Reported measurements

By experiment, one obtains for W (mean value, thermionic emitter) a work function of 4.5 eV.
By experiment, one obtains for Fe ((110) face, clean surface) a work function of 5 eV.
By experiment, one obtains for Fe (average of literature values) a work function of 4.44 eV.
Measurements on NiO ((100) face, polished and annealed) yield a work function of 4.35 eV.
Measurements on YB6 (thermionic) yield a work function of 2.52 eV.
Measurements on Mo (average of reported values) yield a work function of 4.24 eV.
By experiment, one obtains for Fe a work function of 4.3 eV.
Measurements on SiC (hexagonal, 300 K) yield a work function of 4.4 eV.
Measurements on Fe (polycrystal, α, from Richardson plot) yield a work function of 4.5 eV.
Measurements on Sn (β, outgassed surface) yield a work function of 4.5 eV.
By experiment, one obtains for TiN a work function of 5.3 eV.
Measurements on HfB2 (approximate, effective thermionic, on HfC base, 2240 K) yield a work function of 3.7 eV.